Experimental results

Task: give the experimental result for AlN.
Answer: piezoelectric coefficient e33 1.55 C/m²

Task: give the experimental result for Bi0.475Na0.4425K0.025Li0.0075Ba0.05TiO3 (ceramic, poled).
Answer: piezoelectric coefficient e33 14.6 C/m²

Task: give the experimental result for BaTiO3 (ceramic, poled).
Answer: piezoelectric coefficient e33 18.6 C/m²

Q: What piezoelectric coefficient e33 has been measured for PbNb2O6 (ceramic, poled ceramic, thickness mode)?
A: 3.2 C/m².